Measured properties

SiO2 (along c, 298 K) by measurement -> static permittivity 4.6
Na0.5K0.5NbO3 (ceramic, poled, along poling axis, constant stress, low signal, 298 K) by measurement -> static permittivity 496